| composition | quadrupole splitting [mm/s], measured |
|---|---|
| KMg1.6Fe1.2Mn0.1Ti0.1AlSi3O10(OH)2 (mica, octahedral Fe2+, 33% of area, for Fe, 298 K) | 2.08 |
| Fe2SiO4 (fayalite, Fe2+ M1 site, slag in geopolymer, for Fe) | 2.67 |
| Eu2FeSbO7 (Fd-3m, powder, pyrochlore, for Fe, 298 K) | 0.75 |
| CaLaBaCu2.88Fe0.12O7 (P4/mmm, doublet E, Fe clusters in Cu(1) sites, for Fe, 298 K) | 0.64 |
| AlFe (Pm-3m, powder, B2, mean of Gaussian distribution, before milling, partly disordered, for Fe) | 0.042 |
| (NH4)Fe3(SO4)2(OH)6 (jarosite, for Fe) | 1.15 |
| FeSO4(H2O)7 (for Fe, 77 K) | 3.6 |
| Mg0.44Fe0.20Ca0.36SiO3 (augite, Fe2+ at M1 site, heated at 675 C, for Fe, 77 K) | 2.91 |
| CsFeF4 (α, magnetically ordered state, for Fe, 4.2 K) | 1.54 |
| NaMg1.6Fe1.4Al6(BO3)3Si6O18(OH)4 (R3m, tourmaline (dravite-schorl), Fe2+ at Y site, doublet of 22.9% area, for Fe, 298 K) | 2.473 |
| Fe4N (film, γ', 21.9 T sextet, for Fe, 298 K) | 0.39 |
| YFeO3 (magnetically ordered state, for Fe, 293 K) | 0.04 |
| (Mg0.84Fe0.16)2SiO4 (β, wadsleyite, octahedral Fe2+, 19% of area; quenched from 15.5 GPa, for Fe, 298 K) | 2.76 |
| Na6Sn2S7 (for Sn, 77 K) | 0.64 |
| Fe8O8(OH)6SO4 (powder, schwertmannite, maximum probability of both doublet distributions, for Fe, 295 K) | 0.68 |
| CsSn2Cl4Br (for Sn, 80 K) | 1.07 |